Values from experiment

Q: What density has been measured for KNO3 (from specific gravity, 293 K)?
A: 2.1 g/cm³.

Task: give the experimental result for BaMnSnS4 (orthorhombic, directly measured density).
Answer: density 3.74 g/cm³

Task: give the experimental result for Mn3Si (Im-3m, cubic).
Answer: density 6.98 g/cm³

Q: What density has been measured for KYbO2 (R-3m, powder, α-NaFeO2 type, directly measured, not X-ray density)?
A: 6.54 g/cm³.

Task: give the experimental result for Mg (hexagonal).
Answer: density 1.739 g/cm³

Q: What density has been measured for NiFe2O4 (inverse spinel)?
A: 5.38 g/cm³.

Q: What density has been measured for Ca5(SiO4)2CO3 (P21/c, paraspurrite, measured specific gravity)?
A: 3 g/cm³.

Q: What density has been measured for Na (Im-3m, bcc, 323 K)?
A: 0.962 g/cm³.

Task: give the experimental result for Sr2SnS4 (orthorhombic).
Answer: density 3.76 g/cm³

Q: What density has been measured for CoO (cubic)?
A: 6.43 g/cm³.

Task: give the experimental result for WSi2 (I4/mmm, MoSi2 type (C11b)).
Answer: density 9.75 g/cm³

Q: What density has been measured for MnS (α)?
A: 3.99 g/cm³.

Q: What density has been measured for TlCr(SO4)2(H2O)12?
A: 2.394 g/cm³.

Task: give the experimental result for KBa2SnS4Cl (tetragonal, calculated from X-ray cell).
Answer: density 3.924 g/cm³

Task: give the experimental result for Tl2LaBr5 (1% Ce-doped).
Answer: density 5.98 g/cm³

Q: What density has been measured for Sr10(SiO4)3(SO4)3F2 (hexagonal, calculated from X-ray cell)?
A: 4.023 g/cm³.

Q: What density has been measured for ZnS (β)?
A: 4.1 g/cm³.

Task: give the experimental result for Al2O3 (sillimanite type, orthorhombic, possibly stabilised by Ni ions, 293 K).
Answer: density 3 g/cm³

Q: What density has been measured for ThSiO4 (huttonite)?
A: 7.1 g/cm³.

Q: What density has been measured for K4P2O7(H2O)3 (298 K)?
A: 2.33 g/cm³.

Task: give the experimental result for Ba2ZnS3 (orthorhombic, experimental).
Answer: density 4.5 g/cm³

Task: give the experimental result for Yb2O3 (approximate).
Answer: density 9.2 g/cm³

Q: What density has been measured for (UO2)Si7O15 (uranosilite, calculated from X-ray cell)?
A: 3.25 g/cm³.

Task: give the experimental result for CoS2 (cattierite).
Answer: density 4.821 g/cm³

Q: What density has been measured for Ca2Al4Si4O16(H2O)9 (P21/c, gismondine, calculated from cell and formula)?
A: 2.28 g/cm³.

Task: give the experimental result for HgAl2Te4 (I-4, defect chalcopyrite, structure assignment uncertain).
Answer: density 5.81 g/cm³

Task: give the experimental result for Th (given as specific gravity).
Answer: density 11.6 g/cm³

Task: give the experimental result for Na2S2O6(H2O)2.
Answer: density 2.19 g/cm³

Task: give the experimental result for BeF2 (hexagonal quartz-like).
Answer: density 2.37 g/cm³

Task: give the experimental result for CuB(OH)4Cl (bandylite).
Answer: density 2.81 g/cm³

Q: What density has been measured for CuScSi (Pnma, TiNiSi type, X-ray density)?
A: 4.81 g/cm³.

Task: give the experimental result for H6TeO6 (cubic).
Answer: density 3.163 g/cm³